[experimental] CsBrI2 (for Br-I): bond length = 2.91 Å
[experimental] P (Cmce, black phosphorus, orthorhombic, shorter bond, in the same atomic plane, for P-P): bond length = 2.224 Å